compound	electronic permittivity (measured)
Al2SiO5 (sillimanite, optical frequencies, along a)	2.8
Ga2O3 (from n squared)	3.7
SnO2 (P42/mnm, rutile, in the basal plane)	3.8
TiO2 (along a)	5.9
KTaO3	4.6
AlAs (F-43m, zincblende)	8.2
NbO2 (low-temperature phase (distorted rutile), along c, 298 K)	7.4
GaP (300 K)	9
GaAs (optical frequency)	11
RbBr (square of refractive index)	2.3
InSb (ZnS structure, 4 K)	16
GaAs (6.9e+17 carriers per cm³, n-type, lattice part from fit of index against wavelength, 2-22 um)	11